## Ce
Measured results
heat capacity: 27.2 J/(mol K)

## CaCl2(H2O)6 (solid)
Measured results
heat capacity: 307 J/(mol K)